Laboratory data

Q: What density has been measured for Ca55Mg25Cu20 (amorphous)?
A: 2.221 g/cm³.

Task: give the experimental result for Cu9S5 (digenite).
Answer: density 5.63 g/cm³

Task: give the experimental result for Al2O3.
Answer: density 3.96 g/cm³

Q: What density has been measured for HfN (cubic, theoretical)?
A: 13.84 g/cm³.